Laboratory data

According to lab measurements, Cu0.9842Ga0.0158 (298 K) has an elastic constant C12 of 119.2 GPa.
In the laboratory, Sb (298 K) shows an elastic constant C12 of 30.9 GPa.